Measured properties

composition, source, ordered moment [μB]
"KCuF3 (crystals contained both tetragonal polymorphs, for Cu, 4.2 K)", lab-measured, 0.49
"FePd (P4/mmm, CuAuI type, for Pd)", lab-measured, 0.35
MnO (for Mn), lab-measured, 5
"TbRhSi (Pnma, TiNiSi type, for Tb)", lab-measured, 8.1